Laboratory data

Researchers measured GdRu3B2 (P6/mmm, hexagonal CeCo3B2 type) and found that its unit cell is a = 5.508 Å, c = 3.018 Å.
When Cs3Co(NO2)6 (cubic) is measured, the unit cell is a = 11.15 Å.
Researchers measured Ag2HgSnS4 (wurtzite-stannite) and found that its unit cell is a = 8.207 Å.
Researchers measured LaRh3 (R-3m, PuNi3 type, high-temperature form) and found that its unit cell is a = 5.326 Å, c = 26.46 Å.